[measured] Zn2SiO4: band gap = 5.4 eV
[measured] Y3Fe5O12: band gap = 2.8 eV
[measured] Cu2O: band gap = 2.07 eV
[measured] BAs (approximate value): band gap = 1.8 eV
[measured] Tl4SiS4: band gap = 2.2 eV
[measured] B (R-3m, β-rhombohedral, indirect interband, E perpendicular to c, extrapolated to 0 K, in the basal plane, 0 K): band gap = 1.46 eV
[measured] Ar (solid, from exciton series limit, vacuum ultraviolet reflectance, 20 K): band gap = 14.15 eV
[measured] Bi2O3 (β, indirect): band gap = 2.58 eV
[measured] Cu2S (film, p-type copper sulfide layer, near-stoichiometric): band gap = 1.2 eV
[measured] La2GeSe5: band gap = 1.68 eV
[measured] Li2Ga2GeS6 (orthorhombic, approximate): band gap = 3.36 eV
[measured] ZnTe (cubic, -43m): band gap = 2.27 eV
[measured] Si (Si24, quasi-direct): band gap = 1.35 eV
[measured] NbS3 (type II, Peierls gap 2Δ of the charge-density-wave state): band gap = 0.38 eV
[measured] Ga0.472In0.528As (film, direct, undoped LPE layer, excitonic effects included, optical absorption fit, 77 K): band gap = 0.81 eV
[measured] As2S3: band gap = 2.44 eV